In the laboratory, LiIn (Fd-3m, NaTl type) shows a bulk modulus of 39 GPa.